## SnSe (Pnma, from sound velocities along b, elastic, 300 K)
Measured results
Debye temperature: 142 K

## LiF (low-temperature limit, calorimetric)
Measured results
Debye temperature: 732 K

## Nb2AsC (211 MAX phase, calorimetric)
Measured results
Debye temperature: 520 K

## Ti (α (hcp))
Measured results
Debye temperature: 420 K